As measured, Sb2O4 (powder, α, given as e2qQ; Sb(III) site, for Sb, 78 K) is found to have a quadrupole splitting of 16.4 mm/s. As measured, FeO(OH) (α, for Fe, 405 K) is found to have a quadrupole splitting of 0.6 mm/s. La0.5Bi0.5Mn0.5Fe0.5O3 (Pnma, polycrystal, orthorhombic perovskite, for Fe, 298 K) was studied experimentally, and its quadrupole splitting equals 0.55 mm/s. AuCN (for Au, 4.2 K) was studied experimentally, and its quadrupole splitting equals 7.97 mm/s. As measured, FeAsS (arsenopyrite, for Fe, 80 K) is found to have a quadrupole splitting of 1.06 mm/s. As measured, FeSb2O4 (schafarzikite, Fe2+, natural mineral, for Fe, 298 K) is found to have a quadrupole splitting of 2.13 mm/s. As measured, Fe0.5Mn0.5TiO3 (ilmenite, (1/2)e2qQ, asymmetry parameter 0.2, used to calculate spectrum lines, for Fe, 4.2 K) is found to have a quadrupole splitting of 1.5 mm/s. As measured, FeSO4(H2O)7 (for Fe) is found to have a quadrupole splitting of 3.235 mm/s. As measured, NH4FeF4 (powder, for Fe, 293 K) is found to have a quadrupole splitting of 1.34 mm/s. Fe1.125Te (interstitial excess Fe2 site, three-site fit, for Fe, 298 K) was studied experimentally, and its quadrupole splitting equals 0.23 mm/s. As measured, Mg0.914Fe0.076Al1.999O4 (Fd-3m, spinel, Fe2+, smaller-splitting doublet; quenched from 1000 C, for Fe, 295 K) is found to have a quadrupole splitting of 1.18 mm/s. Fe3Si2O5(OH)4 (greenalite, Fe2+ doublet, for Fe) was studied experimentally, and its quadrupole splitting equals 2.75 mm/s.